Laboratory data

When AlSb (F-43m, zincblende, acceptor density about 1e15 cm-3, 300 K) is measured, the hole mobility is 450 cm²/(V s).
Researchers measured Cu2ZnSnS4 (film, 3.9e+16 carriers per cm³, p-type polycrystalline film) and found that its hole mobility is 30 cm²/(V s).
When SiC (3C, acceptor density 1e16 cm-3, 300 K) is measured, the hole mobility is 40 cm²/(V s).
When Ge0.85Si0.15 (6.7e+14 carriers per cm³, p-type, Hall, 300 K) is measured, the hole mobility is 800 cm²/(V s).
Researchers measured InSb (highest reliable value, 298 K) and found that its hole mobility is 750 cm²/(V s).
When SiC (intrinsic, 300 K) is measured, the hole mobility is 50 cm²/(V s).
Researchers measured C (Fd-3m, diamond, synthetic, boron-doped, NA-ND 1.02e17 cm-3, 300 K) and found that its hole mobility is 1300 cm²/(V s).
Researchers measured SiC (6H, maximum, 300 K) and found that its hole mobility is 90 cm²/(V s).
Researchers measured FeSi2 (film, 1e+17 carriers per cm³, β, p-type, polycrystalline film, Hall, 298 K) and found that its hole mobility is 100 cm²/(V s).
Researchers measured Mg3Sb2 (polycrystal, 2.6e+15 carriers per cm³, ball milled, hot pressed, 298 K) and found that its hole mobility is 23.2 cm²/(V s).
When Si (film, 3.3e+20 carriers per cm³, polycrystalline, heavily boron-doped p-type, CVD at 550 C, Hall) is measured, the hole mobility is 7.1 cm²/(V s).
When PbO (P4/nmm, tetragonal) is measured, the hole mobility is 80 cm²/(V s).
Researchers measured Hg0.8Cd0.2Te (film, 6e+15 carriers per cm³, p-type as-grown MBE layer, (111)B orientation, Hall, 30 K) and found that its hole mobility is 1100 cm²/(V s).
When Se (α-monoclinic, shallow-trap controlled, drift, 298 K) is measured, the hole mobility is 0.2 cm²/(V s).
Researchers measured Ga0.47In0.53As (film, 6e+17 carriers per cm³, p-type, Zn-doped epilayer on InP, Hall, 300 K) and found that its hole mobility is 400 cm²/(V s).
Researchers measured Sb2Te3 (R-3m, tetradymite type, maximum reported value) and found that its hole mobility is 360 cm²/(V s).